Measured properties

[lab-measured] U (Cmcm, α, 900 K): thermal conductivity = 41 W/(m K)
[lab-measured] Pr (77 K): thermal conductivity = 6.8 W/(m K)
[lab-measured] KAlSi3O8 (microcline, 298 K): thermal conductivity = 2.6 W/(m K)
[lab-measured] NaBr (polycrystal, pressed at 8000 atm, 83 K): thermal conductivity = 5 W/(m K)